composition & method & resistivity [μΩ cm] \\
\hline
Pd (ideal, residual resistivity subtracted, 273 K) & experiment & 9.7 \\
Nd (polycrystal, 298 K) & experiment & 55 \\
Au0.558Pd0.442 (polycrystal, 273 K) & experiment & 18.23 \\
Nb (bcc) & experiment & 14.1 \\
Zn (hexagonal, in the basal plane, 293 K) & experiment & 5.91 \\
CoSi2 (high residual resistivity from defects, 298 K) & experiment & 15 \\
Pd0.6Ag0.4 (alloy wire) & experiment & 42 \\
Pd (annealed at 650 C, 673 K) & experiment & 25.5 \\
Fe (pure, 293 K) & experiment & 9.61 \\
Y (298 K) & experiment & 64.9 \\
Cu (electrical conductivity, 293 K) & experiment & 1.72 \\
Pt0.916W0.084 (Pt-8 wt% W) & experiment & 62 \\
Pu (δ', body-centered tetragonal, high-temperature phase, true measurement temperature unclear) & experiment & 105 \\
Fe0.412Ni0.588 (40 wt% Fe, 400 K) & experiment & 34 \\
Fe (residual resistivity subtracted, 200 K) & experiment & 5.3 \\
Zn (trace Fe, 90 K) & experiment & 1.62 \\